formula, source, thermal conductivity [W/(cm K)]
"Mo (purity at least 99.9%, 2600 K)", lab-measured, 0.825
"Rh (Fm-3m, fcc, 273 to 373 K)", lab-measured, 1.59
"C (diamond, type IIb, 200 K)", lab-measured, 22.6
"MgAl2O4 (ceramic, 673 K)", lab-measured, 0.1
"AlAs (lattice part, 300 K)", lab-measured, 0.9
Au (273 K), lab-measured, 3.11
"Bi2(SnO3)3 (specimen density 7.60 g/cm3, 319.1 K)", lab-measured, 0.0277
CaMg(CO3)2 (dolomite), lab-measured, 0.058
"ZrSiO4 (zircon, natural crystal with some impurity, along c, 411.6 K)", lab-measured, 0.0407
"AgSbTe2 (lattice part, p-type, 700 K)", lab-measured, 0.006
Pb, lab-measured, 0.344
Al (fcc), lab-measured, 2.4
"SiO2 (amorphous, 573 K)", lab-measured, 0.016
"Al2O3 (R-3c, ceramic, α, 99.5% pure, not fully dense (3.87 g/cm3), 673 K)", lab-measured, 0.12
SiC (293 K), lab-measured, 4
"Ge (diamond, 300 K)", lab-measured, 0.64